| formula | electronic permittivity, experimental |
|---|---|
| Si (Fd-3m, diamond, 300 K) | 12 |
| GaN (P63mc, wurtzite) | 5.8 |
| SnS2 (along c) | 5.7 |
| SnS2 (in the basal plane) | 7.6 |